CeRe4B4 (tetragonal, approximate) by measurement -> unit cell a = 7.4 Å, c = 10.6 Å
Ba8Mn2Ge44 (Pm-3n, type-I clathrate, 298 K) by measurement -> unit cell a = 10.689 Å
NiP2 (monoclinic, NiP2 type, annealed at 700 C, with Ni5P4) by measurement -> unit cell b = 5.616 Å
Gd2Fe14B (tetragonal) by measurement -> unit cell a = 8.78 Å, c = 12.075 Å
CaTa4O11 (P6322) by measurement -> unit cell a = 6.217 Å, c = 12.271 Å
MgAl2Si4O12 (P6/mcc) by measurement -> unit cell a = 10.12 Å, c = 14.36 Å
BaMn0.17Ti0.83O3 (Pm-3m, cubic perovskite (3C), quenched from 50 kbar and 1100 C) by measurement -> unit cell a = 4.01 Å
TlYbSe2 (R-3m, α-NaFeO2 type) by measurement -> unit cell a = 4.12 Å, c = 23.25 Å